ZnP2 (P43212, tetragonal) | experimental | density 3.51 g/cm³
Sr(NO3)2 (290 K) | experimental | density 3 g/cm³
Al2SiO5 (Pnnm, andalusite) | experimental | density 3.17 g/cm³
PbZnSiO4 (larsenite) | experimental | density 5.9 g/cm³
Na3AlTi3Si6O21(H2O)3 (vinogradovite, natural mineral, Chibina) | experimental | density 2.878 g/cm³
Bi2Sr2CaCu2O8 (Fmmm, not annealed) | experimental | density 6.52 g/cm³
Sr(BrO3)2(H2O)1 (monoclinic) | experimental | density 3.773 g/cm³
Co (α, hexagonal) | experimental | density 8.9 g/cm³